Measured properties

- Ni (polycrystal, fcc): work function (measured) 4.8 eV
- Pt ((111) face, relative to total-emission value 5.32 eV): work function (measured) 5.9 eV
- Ga (polycrystal): work function (measured) 4.3 eV
- C (film, graphene, 4 layers, CVD-grown, stacked by wet transfer): work function (measured) 5.1 eV
- Ti: work function (measured) 4.2 eV
- Ce2O3 (effective work function, 1700 K): work function (measured) 3.2 eV
- W ((111) face, hot surface): work function (measured) 4.5 eV
- LaB6 ((100) face, Richardson work function, 1200 to 1650 K): work function (measured) 2.9 eV
- Y2O3 (apparent (Richardson) work function, 1300 to 1600 K): work function (measured) 4.1 eV
- Mo (polycrystal, 2000 K): work function (measured) 4 eV
- Re (hcp): work function (measured) 5 eV
- Ni: work function (measured) 5.3 eV
- GaN ((0001) face): work function (measured) 4 eV
- K: work function (measured) 2.2 eV
- W ((110) face, approximate effective value, recrystallized wire): work function (measured) 5.1 eV
- Cr (Richardson plot value, temperature dependence neglected): work function (measured) 4.6 eV
- Ce: work function (measured) 2.6 eV
- SnO2: work function (measured) 3.8 eV
- Mo (Richardson work function from emission slope): work function (measured) 4.4 eV
- W (polycrystal, approximate, thermionic filament): work function (measured) 4.5 eV
- Sb (polycrystal, preferred literature value): work function (measured) 4.5 eV
- W ((011) face, bcc, from measured ratio to (111) value of 4.39 eV): work function (measured) 5.5 eV
- EuB6: work function (measured) 4.3 eV
- SnSe: work function (measured) 3.9 eV